formula	Debye temperature (measured) [°C]
Ti4AlN3 (calorimetric)	506